Experiments find that Eu1.10Sr1.90Cu2O5.55 (orthorhombic) has a unit cell of a = 3.742 Å, b = 11.38 Å, c = 20.02 Å.
Experiment gives Pb4(VO2)2(SeO3)4(Se2O5) (orthorhombic) a unit cell of a = 25.029 Å, b = 12.215 Å, c = 13.015 Å.
Experiment gives Co1.4Ni0.6VO4 (Fd-3m, spinel) a unit cell of a = 8.368 Å.
Experiment gives Be(BH4)2 (tetragonal) a unit cell of a = 13.59 Å.
Experiment gives In (tetragonal, 293 K) a unit cell of a = 4.59 Å, c = 4.94 Å.
Experiments find that Y2Ti2O7 (Fd-3m, pyrochlore) has a unit cell of a = 10.095 Å.
Experiment gives TiCu3 (β, Ae, phase stable above about 600 C) a unit cell of a = 2.59 Å, b = 4.53 Å, c = 4.35 Å.
Experiment gives Ag (99.999% purity) a unit cell of a = 4.086 Å.
Experiments find that KN3 (I4/mcm, F5_2 type) has a unit cell of a = 6.1 Å, c = 7.07 Å.
Experiments find that FeO(OH) (lepidocrocite) has a unit cell of a = 3.87 Å, b = 12.51 Å, c = 3.06 Å.
Experiments find that ScRe2 (P63/mmc, MgZn2 type) has a unit cell of a = 5.27 Å, c = 8.59 Å.
Experiments find that Cs2MnGe3Se8 (orthorhombic) has a unit cell of a = 7.638 Å, b = 12.648 Å, c = 17.762 Å.
Experiment gives V (bcc, 293 K) a unit cell of a = 3.033 Å.
Experiments find that Fe4.7Si2B (I4/mcm, W5Si3 type) has a unit cell of a = 8.814 Å, c = 4.33 Å.
Experiment gives HoB2 (P6/mmm, AlB2 type, high-pressure synthesis) a unit cell of a = 3.279 Å, c = 3.811 Å.
Experiments find that EuF3 (P-3c1, trigonal high-temperature) has a unit cell of a = 6.92 Å, c = 7.09 Å.
Experiments find that Al5CuTi2 (Pm-3m, cubic) has a unit cell of a = 3.927 Å.
Experiment gives K2Hg(CN)4 (Fd-3m, H1_1 (spinel type)) a unit cell of a = 12.79 Å.
Experiment gives Pd50Al42Ge8 (P213, FeSi type (B20)) a unit cell of a = 4.87 Å.
Experiment gives Fe0.930O (Fm-3m, wüstite, rocksalt type) a unit cell of a = 4.292 Å.
Experiment gives LaB6 (cubic hexaboride) a unit cell of a = 4.156 Å.
Experiments find that Pt (film, 30 nm film on glass) has a unit cell of a = 3.923 Å.
Experiment gives La0.67Ba0.33MnO3 (ceramic, orthorhombic perovskite) a unit cell of a = 5.518 Å, b = 7.811 Å, c = 5.534 Å.
Experiments find that LuCoAl (P63/mmc, MgZn2 type) has a unit cell of a = 5.261 Å, c = 8.399 Å.